NH4NO3 (powder, solid, pressed powder, above 125 C transition, 398 to 416 K) | experimental | activation energy of ionic conduction 0.68 eV
Ce0.9Y0.1O1.95 (Fm-3m, fluorite, for O) | experimental | activation energy of ionic conduction 0.97 eV
AgBr (extrinsic, low-temperature range) | experimental | activation energy of ionic conduction 0.25 eV
CaZr0.9In0.1O3 (oxide-ion conduction, ±0.5 eV, for O) | experimental | activation energy of ionic conduction 2.5 eV
(ZrO2)0.91(Y2O3)0.09 (Fm-3m, fluorite, for O) | experimental | activation energy of ionic conduction 0.8 eV
SrWO4 (I41/a, scheelite, for O) | experimental | activation energy of ionic conduction 0.4 eV
Bi2W0.95Ta0.05O5.975 (extrinsic, high-temperature region, for O) | experimental | activation energy of ionic conduction 0.5 eV
Na3PS4 (polycrystal, solution-synthesised, heat-treated at 260 C, for Na) | experimental | activation energy of ionic conduction 0.395 eV
LaF3 (tysonite, above 715 K, for F) | experimental | activation energy of ionic conduction 0.84 eV
LiNb0.5Ta0.5O3 (in air, from fit of conductivity times T, for Li, 673 to 973 K) | experimental | activation energy of ionic conduction 1.33 eV
AgCl (for Ag, 523 to 723 K) | experimental | activation energy of ionic conduction 1.0298 eV
Na2Zn2TeO6 (ceramic, for Na) | experimental | activation energy of ionic conduction 0.331 eV